Values from experiment

[measured] (Bi0.5Na0.5TiO3)0.995(BaCu0.5W0.5O3)0.005: piezoelectric coefficient d33 = 80 pC/N
[measured] CdSe (hexagonal): piezoelectric coefficient d33 = 7.8 pC/N
[measured] (Pb0.94Sr0.06)(Ti0.47Zr0.53)O3 (ceramic, perovskite, poled, 298 K): piezoelectric coefficient d33 = 289 pC/N
[measured] BaTiO3 (tetragonal, poled multidomain, 90° domain size 60 um, along [111], 298 K): piezoelectric coefficient d33 = 241 pC/N